Experimental results

Experiment gives SiC ((0001) face, 6H, C 1s, one of two fitted components (bulk and near-surface carbon, not assigned), for C) a core-level binding energy of 283.55 eV. Experiments find that Rh (3s, for Rh) has a core-level binding energy of 628.1 eV. Experiment gives YbH2.6 (3d5/2, 4f14 component, mixed valence, for Yb) a core-level binding energy of 1521.9 eV. Experiments find that GaAs (3d5/2, nanowire core under SrTiO3 shell, for Ga, 298 K) has a core-level binding energy of 18.9 eV. Experiments find that TiO2 (P42/mnm, powder, rutile, Ti 2p1/2, natural rutile with Fe and V impurities, for Ti) has a core-level binding energy of 464.3 eV. Experiment gives Cu23.2Zn13Sn12.7Se15S36.1 (powder, 2p3/2, argon-ion etched surface, for S) a core-level binding energy of 161.5 eV. Experiment gives Li2Si2O5 (O 1s, bridging oxygen, crystalline, C 1s at 284.8 eV, for O) a core-level binding energy of 532.5 eV. Experiments find that LiNi0.78Co0.1Mn0.1Cr0.02O2 (2p3/2, third fitted Cr6+ component, C 1s = 284.6 eV, for Cr) has a core-level binding energy of 580 eV. Experiments find that La(IO3)3 (3d3/2 main line, relative to vacuum, for La) has a core-level binding energy of 860.7 eV. Experiment gives Na2SnO3 (3d5/2, C 1s read at 285.4 eV, for Sn) a core-level binding energy of 486.4 eV. Experiments find that PbS (S 2p, for S) has a core-level binding energy of 160.7 eV. Experiments find that Cu2ZnSnS4 (film, 3d5/2; grown by SILAR, for Sn) has a core-level binding energy of 486.73 eV. Experiments find that Sm (4d, unsplit, for Sm) has a core-level binding energy of 130 eV. Experiment gives Sb (M4 (3d3/2), for Sb) a core-level binding energy of 537 eV. Experiments find that (Ta2O5)0.85(TiO2)0.15 (film, 4f5/2, for Ta) has a core-level binding energy of 28 eV. Experiment gives Tl2CaBa2Cu2O8 (ceramic, 2p3/2, scraped surface, C1s at 285.0 eV, sample about 80% this phase, for Ca) a core-level binding energy of 345.4 eV.